compound & method & heat of adsorption [kcal/mol] \\
\hline
Rh (film, initial heat, low coverage, evaporated film, for CO) & experiment & 46 \\
Ta (dilute layer, chemisorption, for H2) & experiment & 46 \\